Measured properties

## Mg2Sn (Fm-3m, fluorite type)
Measured results
unit cell: a = 6.77 Å